Measured properties

Experiment gives Ga0.1Al0.9PO4 a piezoelectric coefficient e11 of -0.29 C/m². Experiments find that SiO2 (quartz, right-handed quartz, 298 K) has a piezoelectric coefficient e11 of 0.171 C/m². Experiment gives SiO2 (quartz, X-cut, thickness extensional) a piezoelectric coefficient e11 of 0.17 C/m².